Laboratory data

Experiments find that ZnS (polycrystal, multispectral grade, 293 K) has a Poisson's ratio of 0.32.
Experiment gives Mg a Poisson's ratio of 0.29.
Experiment gives C (graphite, stress along c, in-plane contraction, from compliances, along c) a Poisson's ratio of 0.012.
Experiment gives TlBr a Poisson's ratio of 0.32.